Experimental results

formula & method & refractive index \\
\hline
K2(UO2)2(Si2O5)3(H2O)4 (Pnna, at 589 nm, weeksite, middle principal value) & experiment & 1.603 \\
KBr (at 589 nm, rock salt) & experiment & 1.5593 \\
LiNbO3 (at 546.08 nm, grown from congruent melt, Li/Nb = 0.946, in the basal plane, 293 K) & experiment & 2.3166 \\
H2O (at 5500 nm, ice, 150 K) & experiment & 1.24 \\
MnCO3 (R-3c, calcite type, geometric mean of ordinary (twice) and extraordinary indices) & experiment & 1.738 \\
LiAlSiO4 (at 589 nm, β-eucryptite, in the basal plane) & experiment & 1.524 \\
CuAlOAsO4 (at 589 nm, least principal value) & experiment & 1.672 \\
MnSO4(H2O)5 (triclinic, white light, middle principal value) & experiment & 1.508 \\
Sr2SiO4 (Pnma, at 589 nm, orthorhombic, greatest principal value) & experiment & 1.756 \\
Mg2SiO4 (beta, mean index of birefringent phase) & experiment & 1.702 \\
MgCO3(H2O)5 (at 589 nm, lansfordite, monoclinic, middle principal value) & experiment & 1.4755 \\
Ba2Ce(CO3)3F (at 589 nm, zhonghuacerite, in the basal plane) & experiment & 1.745 \\